Experimental results

Researchers measured Al2(UO2)3(PO4)2(OH)6(H2O)10 (at 589 nm, phuralumite, greatest principal value) and found that its refractive index is 1.624.
When ZnSe (ceramic, at 656.3 nm, 293 K) is measured, the refractive index is 2.5779.
When CsFe(SeO4)2(H2O)12 (at 589 nm) is measured, the refractive index is 1.512.
When Si is measured, the refractive index is 3.5.